compound & method & bond length [Å] \\
\hline
H3PO3 (Pna21, for P-H) & experiment & 1.39 \\
RhAs2 (P21/c, arsenopyrite type, short metal-metal bond, for Rh-Rh, 298 K) & experiment & 2.83 \\
Mn2Si2O6 (P21/c, primitive clinopyroxene, mean of 6, M2 site, for Mn-O) & experiment & 2.281 \\
Na2Al2Si3O10(H2O)2 (natrolite, mean over T3 tetrahedron, for Al-O) & experiment & 1.737 \\
NaAlSi3O8 (high albite (feldspar), mean of 4 bonds, T2o site, for (Al0.25Si0.75)-O) & experiment & 1.64 \\
BiI3 (BiI3 type, for Bi-I) & experiment & 3.1 \\
KCd(NCO)3 (Pnma, bridging N, for Cd-N) & experiment & 2.47 \\
Al3Ge2NiY3 (P-62m, ordered Fe2P-type variant, for Al-Al) & experiment & 2.729 \\
RbBr (Fm-3m, rocksalt, for Rb-Br, 293 K) & experiment & 3.445 \\
Zr(IO3)4 (for Zr-O) & experiment & 2.206 \\
RhBi2 (P21/c, α, arsenopyrite type, for Bi-Bi, 298 K) & experiment & 3 \\
YBa2Cu3O7 (Ba-O(3), for Ba-O) & experiment & 2.94 \\